FeSiBe (Γ, congruent) | measured | melting point 1160 °C
GdAlO3 | measured | melting point 2030 °C
NH4NO3 (solid) | measured | melting point 167 °C
Mn | measured | melting point 1243 °C
La2Te3 (I-43d, Th3P4-defect structure) | measured | melting point 1465 °C
Na4P2O7(H2O)10 | measured | melting point 79.5 °C
WAl4 (incongruent) | measured | melting point 1326 °C
Ba8Ga16Sn30 (type VIII clathrate) | measured | melting point 495 °C
CdSb (orthorhombic) | measured | melting point 452 °C
V2O5 | measured | melting point 677 °C
SrCl2 (Fm-3m) | measured | melting point 873 °C
GaCl3 | measured | melting point 77 °C
PdPb2 | measured | melting point 454 °C
TlCl | measured | melting point 430 °C
TlSe | measured | melting point 330 °C
Sb (rhombohedral) | measured | melting point 630 °C
TiN (approximate) | measured | melting point 2880 °C
CeC2 (cubic, congruent) | measured | melting point 2290 °C
CrS | measured | melting point 1570 °C
Pt2Ge3 (incongruent, peritectic) | measured | melting point 900 °C
TlAl(SO4)2(H2O)12 | measured | melting point 91 °C
KICl2 (monoclinic) | measured | melting point 60 °C
Cr (chemically pure) | measured | melting point 1890 °C
B5H9 | measured | melting point -46.82 °C
BaO (Fm-3m, NaCl type) | measured | melting point 2010 °C
P2S6Br2 | measured | melting point 118 °C
Ba5(PO4)3Cl (hexagonal) | measured | melting point 1584 °C
CaCrO4 | measured | melting point 1228 °C
WC (approximate) | measured | melting point 2800 °C
CaGa2S4 (Fddd, orthorhombic) | measured | melting point 1150 °C
FeAs (orthorhombic) | measured | melting point 1030 °C
DyCl2 (Pbca, SrI2 type) | measured | melting point 721 °C